Values from experiment

By experiment, one obtains for Ag (273 K) a thermal conductivity of 459 W/(m K).
By experiment, one obtains for Ta4AlC3 (413 MAX phase, lattice part, electronic part subtracted via Wiedemann-Franz, 300 K) a thermal conductivity of 19 W/(m K).
Measurements on P (white, solid at melting point, 317.2 K) yield a thermal conductivity of 0.23 W/(m K).
Measurements on BeO (ceramic, 99.0% BeO, 1.0% MgO, density 2.94 g/cm3, 298 K) yield a thermal conductivity of 184 W/(m K).